compound, source, heat of adsorption [kcal/mol]
"Cr2O3 (chemisorption, at -183 C, for N2, 90 K)", experimental, 8
"Pt ((111) face, initial heat, for NO)", experimental, 27
"Ge (chemisorption, for O2)", experimental, 132
"W ((110) face, bond energy relative to gaseous O atom, for O)", experimental, 139
"Pt (chemisorption, for O2)", experimental, 67
"Cr2O3 (for O2, 195 K)", experimental, 50
"Cu (metal-hydrogen bond energy per H atom, for H)", experimental, 56
"Co (film, initial heat, low coverage, evaporated film, for O2)", experimental, 100